Reported measurements

Q: What unit cell has been measured for Rb4Cu5Cl9?
A: a = 15.694 Å, b = 8.544 Å, c = 14.66 Å.

Task: give the experimental result for Gd(Al0.5Co0.5)2 (P63/mmc, C14).
Answer: unit cell a = 5.34 Å, c = 8.577 Å